Reported measurements

compound & method & isomer shift [mm/s] \\
\hline
HI (127I, relative to ZnTe, for I) & experiment & -0.51 \\
Y(SrBa)Cu2.49Fe0.01(BO3)0.50O5.50 (P4/mmm, polycrystal, vs metallic Fe at RT; species D, tetrahedral Cu(1) site, for Fe, 298 K) & experiment & -0.12 \\
N2H6FeF5 (powder, relative to metallic iron at 293 K, for Fe, 400 K) & experiment & 0.46 \\
Co1.21Fe1.68Sb0.12O4 (spinel, relative to BaSn(Sb)O3 at 100 K, for Sb, 100 K) & experiment & -0.6 \\
Fe2O3 (α, against Fe metal, for Fe, 296 K) & experiment & 0.39 \\
Mg2SnS4 (relative to BaSnO3 source at room temperature, for Sn, 77 K) & experiment & 1.1 \\
Fe(OH)2 (against metallic Fe, for Fe, 195 K) & experiment & 1.3 \\
YSr2Cu2.8Fe0.2O7 (relative to alpha-Fe; doublet I, square-planar Cu(1) site; oxygen content nominal, for Fe, 298 K) & experiment & 0.14 \\
Li (dilute Au impurity in host (197Pt-doped), relative to Au metal, for Au, 4.2 K) & experiment & 7.4 \\
Fe3(PO4)2(H2O)8 (vivianite, Fe2+ at M1 site, relative to room-temperature alpha-Fe, for Fe) & experiment & 1.2 \\
FeCO3 (siderite, relative to alpha-Fe, for Fe, 298 K) & experiment & 1.2 \\
(NH4)2WS4 (against W metal at 10 K, 100.1 keV transition, for W, 10 K) & experiment & 0.011 \\
TeO2 (against 125I/Cu, for Te, 78 K) & experiment & 0.72 \\
Al6Fe (relative to alpha-iron, for Fe) & experiment & 0.22 \\
Hf (dilute 181Ta impurity in host metal (181W source), relative to Ta metal absorber, for Ta, 298 K) & experiment & -0.6 \\
Te2O4 (vs 125I/Cu source, for Te, 80 K) & experiment & 0.89 \\